Another example is Cs₄GeP₄S₁₂, with a band gap of approximately 3.1 eV. Ag₆Ge₁₀P₁₂ is a semiconductor whose band gap is around 0.76 eV.